In the laboratory, SiO2 (amorphous) shows a formation enthalpy of -902.07 kJ/mol.
In the laboratory, SnCl2 (298 K) shows a formation enthalpy of -328 kJ/mol.
According to lab measurements, WCl6 has a formation enthalpy of -603.2 kJ/mol.
According to lab measurements, Co0.75Se (recalculated from high-temperature measurements, 298.15 K) has a formation enthalpy of -54.5 kJ/mol.
In the laboratory, SbOCl (P21/c, monoclinic, 298 K) shows a formation enthalpy of -380 kJ/mol.
According to lab measurements, P4O10 (relative to red phosphorus, 298 K) has a formation enthalpy of -2942 kJ/mol.
According to lab measurements, W5Si3 (tetragonal, 298 K) has a formation enthalpy of -195 kJ/mol.
According to lab measurements, K2CrO4 (β, 298 K) has a formation enthalpy of -1383 kJ/mol.
In the laboratory, Fe3O4 (298 K) shows a formation enthalpy of -1118 kJ/mol.
According to lab measurements, PaCl4 (I41/amd, 298 K) has a formation enthalpy of -1045 kJ/mol.
According to lab measurements, FeCl3 (298 K) has a formation enthalpy of -405.5 kJ/mol.
According to lab measurements, SrS has a formation enthalpy of -468.6 kJ/mol.
In the laboratory, CeN (298 K) shows a formation enthalpy of -326.4 kJ/mol.
According to lab measurements, CdS (P63mc, wurtzite, 298 K) has a formation enthalpy of -157 kJ/mol.
In the laboratory, MgS (Fm-3m, rock-salt, 298 K) shows a formation enthalpy of -351 kJ/mol.
According to lab measurements, SbBr3 has a formation enthalpy of -264 kJ/mol.
According to lab measurements, Ca2Si3O8(H2O)2.5 (298 K) has a formation enthalpy of -4920.4 kJ/mol.
According to lab measurements, HfC0.91 (298 K) has a formation enthalpy of -225 kJ/mol.
In the laboratory, IrF6 (cubic) shows a formation enthalpy of -580 kJ/mol.
According to lab measurements, LiAlSi2O6 (α-spodumene, 298 K) has a formation enthalpy of -3046 kJ/mol.
In the laboratory, SmCl3(H2O)6 (298 K) shows a formation enthalpy of -2870 kJ/mol.
According to lab measurements, LiBH4 (298 K) has a formation enthalpy of -184 kJ/mol.
According to lab measurements, ZnO (298 K) has a formation enthalpy of -348.8 kJ/mol.
In the laboratory, ZnI2 (298 K) shows a formation enthalpy of -209 kJ/mol.
According to lab measurements, U3O8 (298 K) has a formation enthalpy of -3574 kJ/mol.
In the laboratory, Na3AlF6 (298 K) shows a formation enthalpy of -3305.4 kJ/mol.
According to lab measurements, SiO2 has a formation enthalpy of -877.8 kJ/mol.
According to lab measurements, Fe0.947O (298 K) has a formation enthalpy of -265.44 kJ/mol.
According to lab measurements, Ta2C (P-3m1, hexagonal, 298 K) has a formation enthalpy of -213.4 kJ/mol.
According to lab measurements, BeO (P63mc, bromellite, 298.15 K) has a formation enthalpy of -608.35 kJ/mol.
According to lab measurements, Na2CO3 (298 K) has a formation enthalpy of -1136 kJ/mol.
According to lab measurements, SrO (298 K) has a formation enthalpy of -590.4 kJ/mol.